Zinc sulphide (E_g = 3.67 eV) is a wide-gap material. Consider ZnCaOS, which has a forbidden gap of 3.7 eV.